Experimental results

[measured] Y3Fe4.995Co0.005O12 (garnet, 293 K): saturation magnetisation = 0.175 T
[measured] Fe (bcc, saturation induction): saturation magnetisation = 2.2 T
[measured] BaBi0.45(CoTi)1.2Fe9.15O19 (ceramic, M-type hexaferrite, bulk ceramic sintered at 900 C, not fully dense, fields up to 15 kOe, 298 K): saturation magnetisation = 0.33133 T
[measured] YFe11.5Mo0.5 (tetragonal): saturation magnetisation = 1.16 T
[measured] Y2Fe14B (300 K): saturation magnetisation = 1.31 T
[measured] Fe (99.88% Fe): saturation magnetisation = 2.115 T
[measured] Fe (bcc, saturation flux density): saturation magnetisation = 2.1 T
[measured] Sm0.85Tm2.15Fe5O12 (Ia-3d, film, garnet, epitaxial film, 0.87 um thick): saturation magnetisation = 0.1378 T
[measured] NiZn(Fe2O4)2 (Ferroxcube ferrite, nominal composition): saturation magnetisation = 0.37 T
[measured] Ni0.799Fe0.170Mo0.031 (79Ni-16Fe-5Mo by weight): saturation magnetisation = 0.79 T
[measured] Fe67W13O20 (film, bcc, as-deposited, oxygen-supersaturated): saturation magnetisation = 1.3 T
[measured] Fe3O4 (magnetite): saturation magnetisation = 0.63 T
[measured] Y3Fe5O12 (ceramic, 0.8% porosity, 298 K): saturation magnetisation = 0.1753 T
[measured] Fe0.65Co0.35 (Im-3m, bcc (A2), 298 K): saturation magnetisation = 2.45 T
[measured] Fe0.74Mn0.26 (film, body-centred tetragonal, strained 1.3 nm layers in superlattice with Ir(100), 10 K): saturation magnetisation = 1.508 T
[measured] BaZn2Fe16O27 (W-type hexagonal ferrite, 293 K): saturation magnetisation = 0.427 T
[measured] Mn0.54Ga0.46 (P4/mmm, film, L1_0, on Cr (001), 300 K): saturation magnetisation = 0.754 T
[measured] Mg1.003Fe2.006O4 (ceramic, 11% porosity, 300 K): saturation magnetisation = 0.116 T
[measured] Y3Fe5O12 (low-temperature limit (T to 0 K)): saturation magnetisation = 0.245 T
[measured] Y3In0.2Fe4.8O12 (garnet, 293 K): saturation magnetisation = 0.185 T
[measured] Fe3O4 (inverse spinel, magnetic polarization, compared with 0 K value): saturation magnetisation = 0.6 T
[measured] CoFeNi: saturation magnetisation = 1.315 T
[measured] Ni0.776Fe0.224 (nominal 78.5% Ni by weight, quenched from 600 C): saturation magnetisation = 1.08 T
[measured] (Sm0.8Zr0.2)(Fe0.75Co0.25)11.5Ti0.5 (I4/mmm, ThMn12 type, alpha-Fe contribution removed, 298 K): saturation magnetisation = 1.57 T
[measured] Tb3Fe5O12 (Ia-3d, garnet, 298 K): saturation magnetisation = 0.0198 T
[measured] YCo5: saturation magnetisation = 1.07 T
[measured] Ba2Co2Fe12O22 (Y-type hexagonal ferrite, 0 K): saturation magnetisation = 0.256 T
[measured] Co0.8Cr0.2 (P63/mmc, film, hcp, typical, sputtered perpendicular recording film): saturation magnetisation = 0.503 T
[measured] Ni0.799Fe0.170Mo0.031 (γ, 79 wt% Ni, 5 wt% Mo supermalloy): saturation magnetisation = 0.79 T
[measured] Y3Fe4.99Co0.01O12 (Ia-3d, garnet, 293 K): saturation magnetisation = 0.175 T
[measured] Gd (extrapolated to 0 K, 0 K): saturation magnetisation = 2.659 T
[measured] Fe (bcc, 298 K): saturation magnetisation = 2.154 T